Reported measurements

composition	thermal conductivity (lab-measured) [W/(cm K)]
Ca0.099Ba0.901TiO3 (specimen density 5.6 g/cm3, 362.7 K)	0.0325
SnTe (Fm-3m, rock-salt, 300 K)	0.12
In2Te3	0.014
Mn15Si26 (1373 K)	0.06
Al2O3 (300 K)	0.3
AgSbTe2 (lattice part, p-type, 700 K)	0.006
C (Fd-3m, diamond, type IIa, 70 K)	119
Al2O3 (R-3c, ceramic, corundum, 99.9% pure, 15-45 um grains, 373 K)	0.28
Ni0.3Zn0.7Fe2O4 (ceramic, large grained, density 5.1 g/cm3, in vacuum, 296 K)	0.0391
Si (Fd-3m, diamond, 300 K)	1.48
Al2O3 (α, rhombohedral, averaged over crystal directions, 390 K)	0.24
AlN (P63mc, ceramic, wurtzite, hot-pressed, 473 K)	0.301